{"formula": "AgLuTe2 (trigonal, CuScS2 type)", "source": "experimental", "unit cell": "a = 4.279 Å, c = 6.99 Å"}
{"formula": "Yb0.9Co4Sb10.2Sn1.8 (Im-3, filled skutterudite)", "source": "experimental", "unit cell": "a = 9.081 Å"}
{"formula": "Zn(OH)2 (P-3m1, α, CdI2 type (C6))", "source": "experimental", "unit cell": "a = 3.19 Å, c = 4.65 Å"}
{"formula": "VOCl (FeOCl type, 78 K)", "source": "experimental", "unit cell": "a = 3.766 Å, b = 7.9 Å, c = 3.289 Å"}
{"formula": "Nb2C (γ, hcp)", "source": "experimental", "unit cell": "c = 4.972 Å"}
{"formula": "NaTiF4 (α, orthorhombic, 298 K)", "source": "experimental", "unit cell": "a = 4.976 Å, b = 5.755 Å, c = 11.07 Å"}
{"formula": "NaCaB5O7(OH)4(H2O)3 (probertite)", "source": "experimental", "unit cell": "a = 13.43 Å, b = 12.57 Å, c = 6.59 Å"}
{"formula": "Tb3Co3Ga (W3CoB3 type)", "source": "experimental", "unit cell": "a = 4.109 Å, b = 10.07 Å, c = 13.07 Å"}
{"formula": "NpF3 (P-3c1, LaF3 type)", "source": "experimental", "unit cell": "a = 7.129 Å, c = 7.288 Å"}
{"formula": "FeAl2(PO4)2(OH)3(H2O)7 (sigloite)", "source": "experimental", "unit cell": "c = 7.033 Å"}
{"formula": "BaRh2Ge4S6 (orthorhombic)", "source": "experimental", "unit cell": "a = 5.951 Å, b = 5.894 Å, c = 29.201 Å"}
{"formula": "Au", "source": "experimental", "unit cell": "a = 4.06 Å"}